Laboratory data

formula	reflectance (measured) [%]
PbTe (at 559 nm, altaite, natural mineral, polished section)	70
CuFeS2 (chalcopyrite, visible light)	42
PbMnTeO6 (at 650 nm, kuranakhite)	23
Bi (at 400 nm, polished surface, 293 K)	58
C (P63/mmc, graphite, visible light, along c)	6
Cu (at 10000 nm, band 9-11 um, 298 K)	98
Cu6Fe2SnS8 (P-4m2, at 580 nm, mawsonite, R2, polished section)	26
Ge (Fd-3m, at 413.3 nm, diamond)	46